Reported measurements

compound & method & unit cell \\
\hline
RbBr (Fm-3m, NaCl type) & experiment & a = 6.892 Å \\
Br2(H2O)8.6 (solid, tetragonal clathrate hydrate, ideal composition, 263 K) & experiment & c = 12.2 Å \\